composition	monoclinic angle β (experimental) [°]
MgHo4S7 (Y5S7 type)	105.45
LaP2 (high-temperature LaAs2 type)	90.15
Ca4Si2O7F2 (cuspidine)	109.6
LaTaO4 (nM (monoclinic))	101.53
Zn4(P2S6)3 (monoclinic)	122.28
CuF2 (monoclinic)	96.57
Ca3Be2(PO4)2(PO3OH)2(H2O)4 (fransoletite)	96.41
Gd5Si2Ge2 (powder, monoclinic, monoclinic angle is gamma, P112_1/a setting, unique axis c)	93.203
Sr2MnGaO5.41 (monoclinic anion-ordered superstructure cell)	108.57
Cs2Ce2(SO4)5(H2O)2 (monoclinic)	101
La32.66Mn11S60 (monoclinic)	102.58
Na2Mg3Al2(Si4O11)2(OH)2 (glaucophane, approximate, natural mineral)	104